Experimental results

| formula | melting point [°C], experimental |
|---|---|
| LiAlSiO4 (β-eucryptite, approximate) | 1400 |
| Mo (Im-3m, bcc) | 2620 |
| In2O3 (cubic) | 1950 |
| ThC (cubic) | 2500 |
| GaP (F-43m, zincblende, under about 32 atm vapour pressure) | 1460 |
| Al2SiO5 (Pnma, sillimanite, incongruent) | 1540 |
| ICl3 (under own dissociation pressure of 16 atm) | 101 |
| S | 118 |
| Te (metallic) | 452 |
| Cu3SbS3 | 571 |
| PtSn2 (incongruent (peritectic)) | 748 |
| Ag8SiSe6 | 985 |